{"formula": "SnO2 (3d3/2, C 1s read at 286.8 eV, for Sn)", "source": "lab-measured", "core-level binding energy [eV]": 495.1}
{"formula": "K (3p3/2 (M III), for K)", "source": "lab-measured", "core-level binding energy [eV]": 18.3}
{"formula": "Se (3p1/2, relative to valence band top, for Se)", "source": "lab-measured", "core-level binding energy [eV]": 166.5}
{"formula": "Pr (3s, for Pr)", "source": "lab-measured", "core-level binding energy [eV]": 1511}
{"formula": "YBa2Cu4O8 (polycrystal, 124 phase, 4p, relative to Fermi level, for Y, 298 K)", "source": "lab-measured", "core-level binding energy [eV]": 26.2}
{"formula": "Sn3O4 (powder, triclinic, 3d5/2, Sn4+ component, C 1s at 284.8 eV, for Sn)", "source": "lab-measured", "core-level binding energy [eV]": 486.93}
{"formula": "Ti2O3 (film, 2p1/2, minor component of passive film on Ti-6Al-4V, for Ti)", "source": "lab-measured", "core-level binding energy [eV]": 462}
{"formula": "CdSe0.65Te0.35 (3d5/2, for Te)", "source": "lab-measured", "core-level binding energy [eV]": 572.6}